[experimental] MoC (hexagonal): density = 9160 kg/m³
[experimental] Sn (bct): density = 7310 kg/m³